Measured properties

compound	isomer shift (experimental) [mm/s]
BaCo0.2Zn0.2Ti0.4Fe11.2O19 (P63/mmc, polycrystal, M-type hexaferrite (magnetoplumbite), 12k'' component, alpha-Fe calibration, for Fe, 298 K)	0.35
Cu2SnS3 (relative to BaSnO3 source, for Sn)	1.61